{"formula": "NaCl", "source": "experimental", "Young's modulus [GPa]": 39}
{"formula": "SiC (ceramic, technical ceramic, bulk density 3.10 g/cm3)", "source": "experimental", "Young's modulus [GPa]": 350}
{"formula": "Nb5Si3", "source": "experimental", "Young's modulus [GPa]": 330}
{"formula": "Ag (maximum over crystal directions, 298 K)", "source": "experimental", "Young's modulus [GPa]": 115}
{"formula": "SiC (3C)", "source": "experimental", "Young's modulus [GPa]": 307}
{"formula": "Si3N4 (particulate, typical value)", "source": "experimental", "Young's modulus [GPa]": 304}
{"formula": "W (same maximum and minimum over directions)", "source": "experimental", "Young's modulus [GPa]": 392}
{"formula": "Sr60Mg18Zn22 (amorphous)", "source": "experimental", "Young's modulus [GPa]": 20}
{"formula": "W", "source": "experimental", "Young's modulus [GPa]": 395}
{"formula": "Mg65Cu25Tb10 (amorphous)", "source": "experimental", "Young's modulus [GPa]": 48}
{"formula": "Nd (polycrystal, 298 K)", "source": "experimental", "Young's modulus [GPa]": 42}
{"formula": "Zn", "source": "experimental", "Young's modulus [GPa]": 93}
{"formula": "C (graphite, whisker, tensile along its axis)", "source": "experimental", "Young's modulus [GPa]": 980}
{"formula": "Hf0.67Y0.33O1.835 (Fm-3m, polycrystal, fluorite, 298 K)", "source": "experimental", "Young's modulus [GPa]": 245}
{"formula": "Al2O3 (ceramic, specific gravity 3.8, not fully dense)", "source": "experimental", "Young's modulus [GPa]": 350}
{"formula": "(Nb0.8Ti0.2)4AlC3 (polycrystal, fully dense, hot-pressed, 1773 K)", "source": "experimental", "Young's modulus [GPa]": 294}